- NiSeO4(H2O)6 (at 656.3 nm, tetragonal, along c): refractive index (experimental) 1.5089
- P2O5 (at 589 nm, hexagonal, along c): refractive index (experimental) 1.471
- Pb2(SO4)O (at 589 nm, lanarkite, single tabulated index): refractive index (experimental) 1.99
- Fe2(SO4)3 (at 589 nm, biaxial form, middle principal value): refractive index (experimental) 1.814
- CaTiSiO5 (at 589 nm, titanite, single value listed): refractive index (experimental) 1.99
- Dy(BrO3)3(H2O)9 (at 589 nm, greatest principal value): refractive index (experimental) 1.605
- Si (amorphous, film, at 1000 nm, hydrogenated a-Si:H, about 14% H, plasma deposited at 13.56 MHz): refractive index (experimental) 3.7
- Rb2SeO4 (at 656 nm, orthorhombic, greatest principal value): refractive index (experimental) 1.5554
- Y2SiO5 (C2/c, monoclinic C): refractive index (experimental) 1.8
- Ca2B5SiO9(OH)5 (P21/c, at 589 nm, howlite, greatest principal value): refractive index (experimental) 1.605
- BeO (P63mc, bromellite, electronic long-wavelength limit, extrapolated from dispersion, in the basal plane): refractive index (experimental) 1.709
- Al5(OH)13(CO3)(H2O)5 (at 589 nm, scarbroite, triclinic): refractive index (experimental) 1.509
- BeAl2O4 (at 589 nm, chrysoberyl, orthorhombic, middle principal value): refractive index (experimental) 1.748
- Mn2(OH)(AsO4) (at 589 nm, eveite, greatest principal value): refractive index (experimental) 1.732
- CdS (polycrystal, at 5000 nm, chemical vapour deposited): refractive index (experimental) 2.27
- BaAl3(PO4)2(OH)5(H2O) (at 589 nm, gorceixite): refractive index (experimental) 1.625
- RbH2PO4 (at 632.8 nm, in the basal plane): refractive index (experimental) 1.504
- ZnSe: refractive index (experimental) 2.62
- Ca2Al2FeSi3O12(OH) (P21/m, at 589 nm, epidote, greatest principal value): refractive index (experimental) 1.787
- BaCu3(VO4)2(OH)2 (at 589 nm, vésigniéite, greatest principal value): refractive index (experimental) 2.08
- KH2PO4 (at 530 nm, in the basal plane, 293 K): refractive index (experimental) 1.51
- Pb5Fe2(VO4)2O4 (at 589 nm, heyite, least principal value): refractive index (experimental) 2.185
- BaF2: refractive index (experimental) 1.49
- MgF2 (polycrystal, at 2153 nm): refractive index (experimental) 1.3708